YAlO3 (perovskite, undoped, along a, 298 K) | measured | thermal conductivity 11.7 W/(m K)